Task: give the experimental result for Nb0.55Ti0.45 (Im-3m, bcc).
Answer: superconducting temperature 9.4 K

Q: What superconducting temperature has been measured for BaBi3 (zero magnetic field)?
A: 5.69 K.

Q: What superconducting temperature has been measured for YBa2Cu3O7 (film, midpoint, film on SrTiO3)?
A: 89 K.

Q: What superconducting temperature has been measured for Nb0.9617O0.0383 (3.83 at.% O in solid solution in Nb)?
A: 5.84 K.